{"formula": "BeO (300 K)", "source": "experimental", "density [kg/m³]": 3000}
{"formula": "BeAl6O10 (Pbcm)", "source": "experimental", "density [kg/m³]": 3740}